Laboratory data

Al2SiO5 (Pnma, sillimanite, 298 K) by measurement -> standard entropy 96.11 J/(mol K)
Mg7Si8O22(OH)2 (Pnma, anthophyllite, 298 K) by measurement -> standard entropy 537 J/(mol K)
LiOH (tetragonal, 298 K) by measurement -> standard entropy 42.8 J/(mol K)
P (amorphous, 298 K) by measurement -> standard entropy 23 J/(mol K)
W5Si3 by measurement -> standard entropy 230 J/(mol K)
AgCl (Fm-3m, cerargyrite, 298 K) by measurement -> standard entropy 96.2 J/(mol K)
CaI2 (trigonal) by measurement -> standard entropy 145 J/(mol K)
VBr3 (298 K) by measurement -> standard entropy 142.26 J/(mol K)
ZrH2 (298 K) by measurement -> standard entropy 35.02 J/(mol K)
Ag3AsO4 (298.15 K) by measurement -> standard entropy 275.83 J/(mol K)
Lu2O3 (cubic, 298.15 K) by measurement -> standard entropy 109.9 J/(mol K)
MgS (298 K) by measurement -> standard entropy 50 J/(mol K)